Measured properties

Q: What refractive index has been measured for Ca3Mn1.5Al0.5(SiO4)2(OH)4 (at 589 nm, henritermierite, in the basal plane)?
A: 1.765.

Q: What refractive index has been measured for CaTiSiO5 (at 589 nm, titanite, natural gem, varies considerably, greatest principal value)?
A: 2.03.

Task: give the experimental result for S (at 687 nm, orthorhombic (rhombic), greatest principal value).
Answer: refractive index 2.2214

Q: What refractive index has been measured for CaI2 (at 589 nm, middle principal value)?
A: 1.743.

Q: What refractive index has been measured for Na3AlF6 (at 500 nm)?
A: 1.33.

Task: give the experimental result for ZnTe (film, at 400 nm).
Answer: refractive index 3.48

Task: give the experimental result for MnTiO3 (R-3, at 589 nm, pyrophanite, natural mineral, along c).
Answer: refractive index 2.21

Task: give the experimental result for ZnS (polycrystal, infrared window material).
Answer: refractive index 2.26

Task: give the experimental result for GaAs (extrapolated to infinite wavelength).
Answer: refractive index 3.3

Q: What refractive index has been measured for TiO2 (I41/amd, film, at 550 nm, anatase, N-doped, CVD film at atmospheric pressure)?
A: 2.1.

Task: give the experimental result for Ag (at 4500 nm).
Answer: refractive index 4.49

Q: What refractive index has been measured for Zn3(AsO3)2 (Pbam, at 589 nm, reinerite, middle principal value)?
A: 1.79.

Q: What refractive index has been measured for Al2Si4O10(OH)2 (at 589 nm, pyrophyllite, single value for birefringent mineral)?
A: 1.57.

Task: give the experimental result for CuI (at 532 nm).
Answer: refractive index 2.378

Q: What refractive index has been measured for Mg3Si2O5(OH)4 (at 589 nm, chrysotile, middle principal value)?
A: 1.54.

Task: give the experimental result for Mg2(CO3)(OH)2(H2O)3 (C2/m, at 589 nm, artinite, middle principal value).
Answer: refractive index 1.534